Values from experiment

compound, source, unit cell
"MgGeO3 (R-3, ilmenite type, high-pressure phase)", experimental, "a = 4.933 Å, c = 13.734 Å"
"La0.91Ce0.09FeO3 (powder, 298 K)", experimental, "a = 5.562 Å, b = 7.848 Å, c = 5.553 Å"
PbS (300 K), experimental, a = 5.94 Å
NbN, experimental, c = 5.59 Å